The conduction band of NaSn0.5Mn0.5S2 lies 0.7 eV above its valence band.

What is the band gap of NaSbSe2? It is 1.3 eV.